Values from experiment

compound, source, band gap [eV]
"AlP (indirect, 0 K)", experimental, 2.52
"CdO (polycrystal, indirect, degenerate n-type, lower electron concentration (1 to 4e19 cm-3), photocurrent quantum yield spectra)", experimental, 0.9